Experimental results

As measured, MgWO4 (298 K) is found to have a formation enthalpy of -1520 kJ/mol.

As measured, SrUO4 (α, 298.15 K) is found to have a formation enthalpy of -1990 kJ/mol.

As measured, U(SO4)2 is found to have a formation enthalpy of -2370 kJ/mol.

Mo5Si3 (298 K) was studied experimentally, and its formation enthalpy equals -285 kJ/mol.

As measured, SrWO4 (298 K) is found to have a formation enthalpy of -1640 kJ/mol.

ReI3 (298 K) was studied experimentally, and its formation enthalpy equals -10 kJ/mol.

As measured, CuI (298 K) is found to have a formation enthalpy of -68 kJ/mol.

ZnCr2O4 (298 K) was studied experimentally, and its formation enthalpy equals -1550 kJ/mol.